MnSO4(H2O)5 (jokokuite) by measurement -> unit cell a = 6.37 Å, b = 10.77 Å, c = 6.13 Å
Hg (R-3m, A10, hexagonal axes) by measurement -> unit cell a = 3.458 Å, c = 6.684 Å